Measured properties

- GaP (cubic (Td), longitudinal): electron mass (experimental) 2.2 m_e
- PbTe (band edge, L valley, T <= 8 K, longitudinal): electron mass (experimental) 0.24 m_e